Values from experiment

## Si ((111) face, 2p3/2, relative to vacuum level, for Si)
Experimental results
core-level binding energy: 103.99 eV

## As (3d, for As)
Experimental results
core-level binding energy: 42.05 eV

## MnPS3 (2p1/2, for S)
Experimental results
core-level binding energy: 163.8 eV

## Ba0.9Ca0.1Mn0.7Cu0.3O3 (O 1s, lattice oxygen component, nominal composition, for O)
Experimental results
core-level binding energy: 528.9 eV

## U (6p1/2, for U)
Experimental results
core-level binding energy: 27 eV

## MoCl5 (3d5/2, for Mo)
Experimental results
core-level binding energy: 231 eV

## CdTe (4d3/2, relative to valence band top, for Te)
Experimental results
core-level binding energy: 41.25 eV

## Ag2O (film, 1s, as-deposited, for O)
Experimental results
core-level binding energy: 529.5 eV